(Bi0.5Na0.5TiO3)0.94(BaTiO3)0.06 (0.5 mol% Ta2O5 added) | experimental | ferroelectric Curie temperature 273 °C
PbSc0.5Ta0.5O3 (ceramic, field-induced operation) | experimental | ferroelectric Curie temperature 25 °C
Pb2BiTaO6 (pyrochlore type, ferroelectricity marked uncertain) | experimental | ferroelectric Curie temperature 420 °C
BaTiO3 (perovskite, approximate, cubic to tetragonal on cooling) | experimental | ferroelectric Curie temperature 131 °C